formula & method & bond length [Å] \\
\hline
NH4I3 (longer bond of asymmetric I3- anion, for I-I) & experiment & 3.1 \\